BaGe2 (I41/amd, alpha-ThSi2 type, high-pressure phase) | lab-measured | density 5.6 g/cm³